Reported measurements

Pd (Fm-3m, fcc, 293 K) | lab-measured | density 12 g/cm³
Nd3Br(SiS4)2 (calculated from the X-ray cell) | lab-measured | density 4.261 g/cm³
U2Mn3Si5 (P4/mnc, tetragonal, directly measured, not X-ray) | lab-measured | density 8.45 g/cm³
KI (cubic, 300 K) | lab-measured | density 3.128 g/cm³
Mg6Fe2(CO3)(OH)16(H2O)4 (pyroaurite, measured specific gravity) | lab-measured | density 2.12 g/cm³
K3GeS3(OH)(H2O) (triclinic, calculated from X-ray cell, 203 K) | lab-measured | density 2.306 g/cm³
Fe1.87La2S5 (Cmc21, X-ray density, Fe-vacancy superstructure) | lab-measured | density 4.83 g/cm³
Fe (polycrystal, hot-pressed powder, 100% relative density) | lab-measured | density 7.87 g/cm³